Experiment gives KNbO3 (orthorhombic, 298 K) a unit cell of c = 5.72 Å.
Experiment gives Co0.5Mg0.5Al2O4 (Fd-3m, spinel, quenched from 1073 K) a unit cell of a = 8.095 Å.
Experiment gives SiC (F-43m, zincblende) a unit cell of a = 4.37 Å.
Experiment gives Cu3.3Fe0.7Bi5S10 (kupčíkite) a unit cell of a = 17.51 Å, b = 3.91 Å, c = 12.87 Å.
Experiments find that K3PdF6 (powder, tetragonal, 298 K) has a unit cell of a = 8.85 Å, c = 8.38 Å.
Experiments find that CoMo2Sb2O10 has a unit cell of a = 27.392 Å, b = 5.774 Å, c = 5.002 Å.
Experiments find that Mg0.9Fe0.1Al3BSiO9 (grandidierite, natural mineral, Pbnm setting) has a unit cell of a = 10.335 Å, b = 10.978 Å, c = 5.76 Å.
Experiment gives Y7I12Fe (R-3) a unit cell of a = 15.351 Å, c = 10.661 Å.
Experiments find that BaNiO3 (P63mc, BaNiO3 type, hexagonal) has a unit cell of c = 4.832 Å.
Experiment gives V2O5 (α) a unit cell of a = 11.51 Å, b = 3.56 Å, c = 4.37 Å.
Experiments find that Cu5GdS4 (hexagonal Cu5RTe4 type) has a unit cell of a = 11.7 Å, c = 6.5 Å.
Experiments find that HgSe (F-43m, sphalerite, 298 K) has a unit cell of a = 6.084 Å.
Experiment gives NaCrS2 (rhombohedral) a unit cell of a = 3.549 Å, c = 19.44 Å.
Experiment gives ErIrSn (P-62m, Fe2P type) a unit cell of a = 7.452 Å, c = 3.822 Å.
Experiments find that Al2Y3 (P42nm, Al2Gd3 type) has a unit cell of a = 8.222 Å, c = 7.62 Å.
Experiment gives CsSnI3 (Pm-3m, cubic perovskite, 446 K) a unit cell of a = 6.219 Å.